Measured properties

When SiC (298 K) is measured, the Young's modulus is 440 GPa.
When SiC (ceramic, typical value, density 2.85 g/cm3, not fully dense) is measured, the Young's modulus is 430 GPa.